Experimental results

By experiment, one obtains for CdLa2Se4 (I-43d, Th3P4 type) a density of 6.58 g/cm³.
By experiment, one obtains for Ga4Pb4GeS12 (tetragonal, calculated from X-ray cell) a density of 5.281 g/cm³.
By experiment, one obtains for Be2SiO4 (phenakite) a density of 2.99 g/cm³.
By experiment, one obtains for NiTe (P63/mmc, powder, NiAs type) a density of 8.37 g/cm³.
Measurements on YBa2Cu3O7 (Pmmm, ceramic, orthorhombic, theoretical full density, oxygen-deficient O7-y, 298 K) yield a density of 6.3 g/cm³.
Measurements on Cu2O (Pn-3m, cubic) yield a density of 6 g/cm³.
Measurements on ZrO2 (monoclinic, theoretical density) yield a density of 5.83 g/cm³.
By experiment, one obtains for TaN (hexagonal, theoretical density) a density of 14.36 g/cm³.
Measurements on ZnTe (cubic) yield a density of 5.7 g/cm³.
By experiment, one obtains for K6(UO2)(B16O24(OH)8)(H2O)12 (190 K) a density of 2.36 g/cm³.
By experiment, one obtains for PtS2 (powder, hexagonal) a density of 7.66 g/cm³.
By experiment, one obtains for ZrSiO4 (I41/amd, zircon (high), from specific gravity) a density of 4.7 g/cm³.
Measurements on PbO2 (α) yield a density of 9.67 g/cm³.
Measurements on BeF2 (amorphous, glass) yield a density of 1.982 g/cm³.
By experiment, one obtains for K2PtI6 (cubic, printed as specific gravity) a density of 5.18 g/cm³.
Measurements on CdS (cubic) yield a density of 4.82 g/cm³.
Measurements on SiC (particulate, typical value) yield a density of 3.21 g/cm³.
Measurements on BaSnO3 (Pm-3m, cubic perovskite, calculated from measured lattice constant) yield a density of 7.23 g/cm³.
By experiment, one obtains for CsGaGeS4 (triclinic, from X-ray cell) a density of 3.52 g/cm³.
By experiment, one obtains for ZrSiO4 (I41/amd, zircon, from specific gravity, gem material) a density of 4.69 g/cm³.
By experiment, one obtains for Cs2TeI6 (Fm-3m, cubic) a density of 4.7 g/cm³.
Measurements on MnCO3 yield a density of 3.6 g/cm³.
By experiment, one obtains for K4P4O12(H2O)2 (amorphous, listed as specific gravity, 287.65 K) a density of 2.264 g/cm³.
Measurements on SrH2 (distorted PbCl2 type) yield a density of 3.27 g/cm³.
By experiment, one obtains for Cu3SbS3 (P21/c, skinnerite, calculated from X-ray cell) a density of 5.1 g/cm³.
By experiment, one obtains for CaI10(H2O)7 (P-1) a density of 3.45 g/cm³.
Measurements on Cu5As4O15(H2O)9 (lindackerite) yield a density of 3.2 g/cm³.
By experiment, one obtains for SiO2 (P42/mnm, stishovite) a density of 4.289 g/cm³.
Measurements on K2Mn3(AsO4)3 (C2/c, directly measured density) yield a density of 4.28 g/cm³.
Measurements on PbO2 (β) yield a density of 9.33 g/cm³.
Measurements on TbIn3S6 (Pbam, orthorhombic, directly measured density) yield a density of 4.59 g/cm³.
Measurements on Mn (Fm-3m, γ, fcc) yield a density of 7.1 g/cm³.